Values from experiment

| formula | melting point [°C], measured |
|---|---|
| FeCl3 | 307 |
| Hg (solid) | -40 |
| LiEuH3 (incongruent) | 760 |
| SmBr3 | 644 |
| Sb (R-3m, rhombohedral) | 630.7 |
| Cd3Sb2 (metastable phase, composition approximate) | 420 |
| Ga2S3 | 1110 |
| GeSm2Te4 (incongruent) | 827 |
| K0.70Sn2.70Bi11.30Se20 (congruent) | 676 |
| Fe2O3 | 1527 |
| CuF2 (P21/c, monoclinic) | 836 |
| CuCl | 431 |
| MgSO4 (anhydrous salt) | 1100 |
| HfCl4 | 434 |
| Pb5F(AsO4)3 (freezing point) | 1042 |
| Na2SO4(H2O)10 (monoclinic) | 32.38 |
| ZrC (face-centred cubic) | 3530 |
| S (β-monoclinic, metastable, to S8 liquid) | 119.3 |
| Li2O | 1432 |
| Ca12Al14O33 | 1415 |
| Mg2SiO4 (orthorhombic) | 1910 |
| Ti (high-purity iodide titanium) | 1670 |
| ZrSn2 | 1142 |
| NdSe (Fm-3m, NaCl type, approximate) | 2100 |
| TiCu4 (β, incongruent, peritectic) | 890 |
| SnSe | 854 |
| Sb2S3 (under inert atmosphere) | 565 |
| Ni2Si (θ) | 1306 |
| Al2O3 (R-3c, α (corundum), congruent) | 2054 |
| BeO (hexagonal) | 2524 |
| Bi2Fe4O9 (incongruent) | 920 |
| Na3AlF6 (cubic) | 1013 |